Laboratory data

Task: give the experimental result for Ni4.77As2 (at 400 nm, orcelite, polished section).
Answer: reflectance 42.3 %

Q: What reflectance has been measured for Ag (film, at 385 nm, chemically deposited, normal incidence)?
A: 81.4 %.

Q: What reflectance has been measured for Se (P3121, at 580 nm, trigonal, R1, minimum of anisotropic section)?
A: 24.8 %.

Task: give the experimental result for Cu (at 470 nm, native copper).
Answer: reflectance 52.9 %

Q: What reflectance has been measured for Ni3S2 (heazlewoodite, polished ore mineral, visible light, rounded)?
A: 52.5 %.

Q: What reflectance has been measured for Ag (at 589 nm, computed from measured optical constants)?
A: 95 %.

Q: What reflectance has been measured for Bi (at 5000 nm, cast)?
A: 77.2 %.

Task: give the experimental result for TlFe2S3 (at 700 nm, picotpaulite, R2, higher reflectance of polished section).
Answer: reflectance 37.6 %

Q: What reflectance has been measured for Be (at 400 nm, polished surface, 293 K)?
A: 47.5 %.

Task: give the experimental result for CuFeS2 (I-42d, at 640 nm, chalcopyrite, R2, higher of two polarisations).
Answer: reflectance 41.6 %

Q: What reflectance has been measured for Cu (film, at 8000 nm)?
A: 98.8 %.

Q: What reflectance has been measured for Ag5Te3 (P6/mmm, at 640 nm, stützite, R2, polished section)?
A: 37.8 %.

Task: give the experimental result for Mo (at 619.9 nm).
Answer: reflectance 57.1 %

Task: give the experimental result for Lu (at 1200 nm, smooth surface, 298 K).
Answer: reflectance 71 %

Task: give the experimental result for C (Fd-3m, at 500 nm, diamond).
Answer: reflectance 17.4 %

Q: What reflectance has been measured for Ta (at 2000 nm, approximate)?
A: 90 %.